formula & method & defect level below the conduction band [eV] \\
\hline
InP (acceptor, Cr2+ on cation site, thermal activation energy, for Cr) & experiment & 0.4 \\
Si (level E90, hydrogenated n-type, for Pt-H complex) & experiment & 0.18 \\
Ge (second level of double acceptor, for Fe) & experiment & 0.27 \\
Ge (acceptor, for Ni) & experiment & 0.31 \\
Si (acceptor, substitutional, for Pt) & experiment & 0.243 \\
C (Fd-3m, diamond, deep donor, substitutional, for N) & experiment & 1.7 \\
GaAs (film, n-type, liquid-gallium grown epitaxial, for Fe) & experiment & 0.94 \\
Ge (donor, for P) & experiment & 0.0127 \\
NaF (thermal ionization energy of F' centre, from thermal lifetime, for F' centre (anion vacancy with two electrons)) & experiment & 1 \\
Si (muonium (+/-) occupancy level, for Mu) & experiment & 0.34 \\
GaAs (donor, first ionization, activation energy in semi-insulating material, for EL2 defect) & experiment & 0.77 \\
Si (donor, for Bi) & experiment & 0.069 \\
Si (S+ (singly ionised charge state) deep level, thermal emission activation energy, for S) & experiment & 0.53 \\
Si (donor, for Hg) & experiment & 0.87 \\
SiC (P63mc, 4H, acceptor, cubic site, for Ti) & experiment & 0.16 \\
Si (acceptor, -/0 transition, {110} planar configuration, for trivacancy) & experiment & 0.46 \\
C (film, diamond, n-type dopant, CVD film, for P) & experiment & 0.56 \\
Si (donor, formed at 400 C, crucible grown, for oxygen donor) & experiment & 0.07 \\
ZnSe (second donor level (+/++), approximate, tetrahedral site surrounded by Se, for Zn interstitial) & experiment & 0.9 \\
GaAs (shallow donor, low concentration, for Se) & experiment & 0.006 \\
Si (for Sc) & experiment & 0.55 \\
Si (trap E170, apparent activation energy, for TiH complex) & experiment & 0.34 \\
Ge (electron trap in n-type, reported donor assignment questioned, for Pt) & experiment & 0.17 \\
CdS (donor, ionization of Cr2+, approximate, for Cr) & experiment & 1.5 \\